PdSn4 (D1c) by measurement -> unit cell a = 6.38 Å, b = 6.41 Å, c = 11.47 Å